Laboratory data

| compound | refractive index, experimental |
|---|---|
| FeAsO4(H2O)2 (at 589 nm, scorodite, least principal value) | 1.784 |
| CaTiSiO5 (at 589 nm, sphene, greatest principal value) | 2.02 |
| Ca0.809Sr0.191SiO3 (at 589 nm, 25 wt% SrSiO3, least principal value) | 1.608 |
| SiC (at 514.5 nm, hexagonal, in the basal plane, 298 K) | 2.6771 |